composition & method & electron mobility [cm²/(V s)] \\
\hline
Ge (film, 6.2e+19 carriers per cm³, n-type, P-doped, epitaxial, optical Drude mobility) & experiment & 239 \\
ZnO (film, 1.3e+21 carriers per cm³, Ga-doped, sputtered film) & experiment & 18 \\
Ga0.47In0.53As (film, n-type, LPE-grown, 300 K) & experiment & 13800 \\
GaN (n-type, 200 um freestanding HVPE layer, 298 K) & experiment & 1100 \\
GaAs (film, 2e+15 carriers per cm³, single-crystal MBE film on GaAs, 300 K) & experiment & 7500 \\
InSb (8.1e+18 carriers per cm³, n-type, doped with Sn by slow-neutron irradiation, unannealed, Hall) & experiment & 2500 \\
CdS (drift, 300 K) & experiment & 340 \\
In2O3 (film, 6e+20 carriers per cm³, Sn- and F-doped (ITO:F), sputtered, Hall) & experiment & 16 \\
InP (4.1e+07 carriers per cm³, Fe-doped semi-insulating, n-type, annealed at 650 C) & experiment & 2030 \\
VO2 (approximate, nearly constant across metal-insulator transition, Hall) & experiment & 0.1 \\
HgS (F-43m, zinc blende, Hall, 300 K) & experiment & 23 \\
ZnO (film, 1.1e+18 carriers per cm³, n-type, annealed at 900 C in oxygen, in the basal plane, Hall, 300 K) & experiment & 68 \\
PbSe (cubic) & experiment & 1400 \\
Se (amorphous, trap-limited drift mobility, drift, 293 K) & experiment & 0.006 \\
Ga2O3 (C2/m, β, unintentionally doped n-type, 1e16-1e17 cm-3 carriers, approximate, 298 K) & experiment & 130 \\
SiC (P63mc, 4H, donor density 1e16 cm-3, 300 K) & experiment & 800 \\
SiC (F-43m, film, 6.8e+16 carriers per cm³, 3C, n-type, N-doped epilayer, Hall) & experiment & 482 \\
InN (film, 1e+20 carriers per cm³, n-type, reactive evaporation, Hall) & experiment & 20 \\
InAs (F-43m, zincblende, high-purity, 300 K) & experiment & 22600 \\
ZnO (film, 2.1e+18 carriers per cm³, n-type, epitaxial on sapphire, deposited at 700 C, in the basal plane, Hall, 300 K) & experiment & 18 \\
GaN (film, n-type, grown on AlN buffer layer, peak value, Hall, 150 K) & experiment & 900 \\
Ga0.47In0.53As (film, 1.1e+16 carriers per cm³, undoped n-type epitaxial layer on InP, nearly lattice matched, Hall, 300 K) & experiment & 9020 \\
ZnO (film, 2e+19 carriers per cm³, 1 mol% F doped, polycrystalline spray-deposited film, Hall, 298 K) & experiment & 4.5 \\
WO3 & experiment & 12 \\
GaAs (film, 3.7e+14 carriers per cm³, n-type MOVPE epilayer, undoped, 77 K) & experiment & 139000 \\
Ag2S (β, 373 K) & experiment & 64 \\
In2O3 (film, 7e+19 carriers per cm³, 3 at.% Mo-doped, spray pyrolysis, annealed 450 C 1 h, Hall) & experiment & 21 \\
KBr (85 K) & experiment & 110 \\
SiC (F-43m, film, 2.7e+15 carriers per cm³, 3C, undoped n-type CVD epilayer on Si(100), Hall, 298 K) & experiment & 365 \\
ZnO (film, 7.3e+20 carriers per cm³, Ga-doped, 7.3 at.% Ga, dc magnetron sputtered, 2 um thick, Hall) & experiment & 29 \\
InN (film, 5.8e+18 carriers per cm³, MOVPE at atmospheric pressure, 298 K) & experiment & 730 \\
CuInSe2 (film, 1.4e+15 carriers per cm³, n-type, evaporated with 2 at% In excess, 300 K) & experiment & 20 \\